Band-gap energy
- KCl: 8.5 eV
- KClO4: 6.0 eV
- KSr4B3O9: 3.91 eV
- K2SnAs2S6: 1.89 eV